Values from experiment

composition & method & superconducting temperature [K] \\
\hline
Ca3Co4Sn13 (Pr3Rh2Sn13 type, cP40) & experiment & 5.9 \\
TlBa2Ca2Cu3O9 (tetragonal, maximum reported Tc) & experiment & 133 \\
Ho1.2Mo6S8 (Chevrel) & experiment & 2 \\
Bi2.2Sr2Ca0.8Cu2O8 & experiment & 85 \\
Cu2Ba2Ca2Cu3O10 & experiment & 67 \\
In (face-centred tetragonal) & experiment & 3.4035 \\
ThSi2 (α) & experiment & 3.16 \\
AuSn4 (PtSn4 type) & experiment & 2.38 \\
BaPb0.75Bi0.25O3 (hydrothermally grown, transition width 1.8 K) & experiment & 11.7 \\
Ti0.415V0.585 & experiment & 7.49 \\
V3Si & experiment & 17.4 \\
Tl2Ba2CuO6 (tetragonal Tl-2201) & experiment & 80 \\